Measured properties

BaFeO2.5 (monoclinic) by measurement -> monoclinic angle β 99 °
WO3 (monoclinic (room-temperature), phase stable from 17 to 310 C, 298 K) by measurement -> monoclinic angle β 91 °
WO2.72 (monoclinic) by measurement -> monoclinic angle β 115 °
Ca4K4(P4O12)3(H2O)8 by measurement -> monoclinic angle β 89 °